formula & method & Curie-Weiss temperature [K] \\
\hline
GdCrO3 (Pnma) & experiment & -20 \\
CsMn0.5Co0.5F3 (from parallel susceptibility, along c) & experiment & -10 \\
Tm4Au (amorphous, splat-cooled foil, high-temperature Curie-Weiss fit) & experiment & 5 \\
CeInPt4 & experiment & -225 \\
La0.9Ba0.1Mn0.9Ti0.1O3 (approximate) & experiment & 210 \\
Co0.02Au0.98 & experiment & -40 \\
Fe0.34W0.66O1.98F1.02 (powder, annealed 45 h at 600 C, disordered) & experiment & -150 \\
Tb2O2Se (P-3m1) & experiment & -18 \\
CsNiCl3 & experiment & -56 \\
NpCo2 (Fd-3m, cubic Laves phase (MgCu2 type)) & experiment & -46 \\
Dy0.8Ho0.2Al2 & experiment & 60 \\
SrFe4As12 (Im-3, filled skutterudite) & experiment & 36 \\
CeHg5 & experiment & -8 \\
PrCo2Ge2 & experiment & -9 \\
LaMn0.1Ni0.9O3 & experiment & 155 \\
TbFe5Al7 (I4/mmm, ThMn12 type) & experiment & 174 \\
TmOs2Si2 & experiment & 64 \\
Fe0.96O (970 to 1500 K) & experiment & -60 \\
TlCrS2 (powder) & experiment & 120 \\
YBa2(Cu0.91Fe0.09)3O6.1 (quenched sample, at 100 Oe, fit with temperature-independent term) & experiment & 1.3 \\
ErFe4Al8 (I4/mmm, ThMn12 type) & experiment & -38 \\
CoClLaNb2O7 (polycrystal, fit above 90 K) & experiment & -77.95 \\
UNi2 (Laves phase, Curie-Weiss fit over 100-290 K) & experiment & -445 \\
PrZn2 (Imma, KHg2 type) & experiment & 14 \\